Values from experiment

Experiment gives Mn1.13Pt0.87 (P4/mmm, CuAuI type) a Néel temperature of 420 °C.